Reported measurements

Experiment gives (ZrO2)0.8891(Y2O3)0.1109 (cubic, 973 K) an elastic constant C12 of 87 GPa.

Experiments find that Cu (298 K) has an elastic constant C12 of 121 GPa.

Experiments find that Hf (hexagonal, adiabatic, 298 K) has an elastic constant C12 of 77 GPa.